Laboratory data

composition & method & linear thermal expansion coefficient [10⁻⁶/K] \\
\hline
HfMgW3O12 (orthorhombic) & experiment & -0.77 \\
Na0.99Rb0.01Cl (NaCl doped with 1% Rb, 75 K) & experiment & 18.8 \\
SnO2 (P42/mnm, cassiterite, along a, 298 to 673 K) & experiment & 4.3 \\
CaMnO3 (powder, orthorhombic perovskite, in air, along b, 298 to 973 K) & experiment & 14.6 \\
LiBr (Fm-3m, NaCl structure, 300 K) & experiment & 48.9 \\
H2O (ice, near room temperature heading, ice below 273 K) & experiment & 51 \\
UO2 (298 to 773 K) & experiment & 9.47 \\
TiB2 & experiment & 8 \\
CdTe (approximate value, 298 K) & experiment & 5 \\
SrTiO3 (cubic) & experiment & 10.3 \\
Pd (773 K) & experiment & 12.6 \\
Au0.899Pt0.101 (composition converted from wt%, 373 K) & experiment & 12.01 \\
Cr2(MoO4)3 (Pbcn, orthorhombic Sc2(WO4)3 type, average linear, 693 to 1023 K) & experiment & 0.7 \\
MgF2 (in the basal plane, 300 K) & experiment & 9 \\
Pb0.884Cd0.116Te (powder, smoothed fit to measured a(T), 300 K) & experiment & 20.7 \\
Si3N4 (ceramic, hot-pressed) & experiment & 2.5 \\
Cd (P63/mmc, hcp, 300 K) & experiment & 31.5 \\
TaC (298 to 2273 K) & experiment & 7.64 \\
LaNi0.5Ga0.5O3 (perovskite, mean value, 293 to 1100 K) & experiment & 11.4 \\
LiAlSiO4 (β-eucryptite, listed at 800 °C, unclear if mean from room temperature, along c) & experiment & -17.6 \\
Te (along c, 293 to 333 K) & experiment & -1.7 \\
HfB2 (mean) & experiment & 5 \\
LiNbO3 (Y axis, linear term of polynomial fit, 25 C reference, in the basal plane, 298 K) & experiment & 15.9 \\
Dy (along a, 297 K) & experiment & 7.1 \\
ZrB2 (hexagonal) & experiment & 6 \\
Ce0.9Gd0.1O1.95 (ceramic, 298 to 1273 K) & experiment & 13.4 \\
Cu (Fm-3m, fcc) & experiment & 16.9 \\
Na8(Al6Si6O24)Cl2 (sodalite, cubic, 273 to 473 K) & experiment & 11 \\
PbO2 (298 to 366 K) & experiment & 7.9 \\
Sn (293 to 473 K) & experiment & 20.9 \\
TiC (Fm-3m, NaCl type, 298 to 1773 K) & experiment & 9.5 \\
YB12 (Fm-3m, UB12 type, 298 to 873 K) & experiment & 6.6 \\